## W (approximate value)
Lab-measured results
Young's modulus: 400 GPa

## Al2O3 (ceramic)
Lab-measured results
Young's modulus: 401 GPa

## Si (film, polycrystalline silicon (polysilicon))
Lab-measured results
Young's modulus: 140 GPa

## TiB2 (powder, reinforcement particulate)
Lab-measured results
Young's modulus: 530 GPa

## As2S3 (amorphous)
Lab-measured results
Young's modulus: 16.2 GPa

## Mo (773 K)
Lab-measured results
Young's modulus: 285 GPa

## Ti3AlC2 (P63/mmc, 312 MAX phase)
Lab-measured results
Young's modulus: 300 GPa

## Mg2Al4Si5O18 (ceramic, cordierite, technical ceramic, typical grade, 298 K)
Lab-measured results
Young's modulus: 110 GPa

## BN (ceramic, hexagonal, hot-pressed, perpendicular direction)
Lab-measured results
Young's modulus: 35 GPa

## Ti0.596Nb0.404 (polycrystal, β (bcc), VRH average of measured single-crystal constants)
Lab-measured results
Young's modulus: 87.4 GPa

## B4C (ceramic)
Lab-measured results
Young's modulus: 400 GPa

## Fe3O4 ((100) face, magnetite, indentation modulus on (100) surface)
Lab-measured results
Young's modulus: 174 GPa

## Cd
Lab-measured results
Young's modulus: 51 GPa

## TiC (fibre, tensile)
Lab-measured results
Young's modulus: 450 GPa

## C (Fd-3m, diamond, along [110])
Lab-measured results
Young's modulus: 1165 GPa

## Al (minimum over crystal directions, 298 K)
Lab-measured results
Young's modulus: 63.7 GPa